Mo₆S₆Br₂ is a metal, with no energy gap. BiMn₂O₅ is a semiconductor whose energy gap is about 1.2 eV. Bi₄Rh is a metal (Eg = 0 eV). What is the energy gap of Zr₃Bi? It has none, as it is a metal.